SnSe | lab-measured | smallest direct gap 1.3 eV
AlSb (F-43m, zincblende, electroreflectance (electrolyte method), 298 K) | lab-measured | smallest direct gap 2.2 eV
AlAs (Gamma valley) | lab-measured | smallest direct gap 3.0 eV
AlSb (300 K) | lab-measured | smallest direct gap 2.3 eV
In2S3 (β, optical, 300 K) | lab-measured | smallest direct gap 2.0 eV
AlP (cubic, at Γ point, 4.2 K) | lab-measured | smallest direct gap 3.6 eV
GaP (zinc blende) | lab-measured | smallest direct gap 2.9 eV
AlAs (300 K) | lab-measured | smallest direct gap 3.0 eV
GaP (approximate) | lab-measured | smallest direct gap 2.7 eV
GaSe (mixed γ-ε, at zone centre, mixed γ-ε stacking, exciton series fit, 1.5 K) | lab-measured | smallest direct gap 2.1 eV
TlSbS2 (reflectivity, 300 K) | lab-measured | smallest direct gap 1.7 eV
Si (at Γ, 298 K) | lab-measured | smallest direct gap 3.4 eV